[lab-measured] Ca2SiO4 (powder, γ): density = 2.96 g/cm³
[lab-measured] Be3Al2Si6O18 (beryl, natural emerald, Gachala, Colombia): density = 2.7 g/cm³
[lab-measured] K2HfF6 (C2/c, monoclinic): density = 4.76 g/cm³
[lab-measured] PbMn3O6(OH)2 (cesarolite, natural mineral, from specific gravity): density = 5.29 g/cm³
[lab-measured] Ca(VO)Si4O10(H2O)4 (cavansite): density = 2.21 g/cm³
[lab-measured] Na5AgGe2S7 (monoclinic, calculated from lattice parameters): density = 2.912 g/cm³
[lab-measured] Ag2F (P-3m1): density = 8.57 g/cm³
[lab-measured] Se (P21/c, monoclinic): density = 4.4 g/cm³
[lab-measured] PbAs2S4 (P21/c, sartorite, directly measured, natural mineral): density = 5.1 g/cm³
[lab-measured] TiO2 (P42/mnm, rutile, synthetic, Verneuil-grown): density = 4.25 g/cm³
[lab-measured] Cu0.726Zn0.274: density = 8.55 g/cm³
[lab-measured] TiO2 (P42/mnm, rutile): density = 4.239 g/cm³
[lab-measured] AgErSe2 (orthorhombic, AgErSe2 type): density = 7.32 g/cm³
[lab-measured] Sb (trigonal): density = 6.66 g/cm³
[lab-measured] NaMg2CrSi3O10 (P-1, krinovite, measured specific gravity, natural mineral): density = 3.38 g/cm³
[lab-measured] Pd (listed as specific gravity): density = 12 g/cm³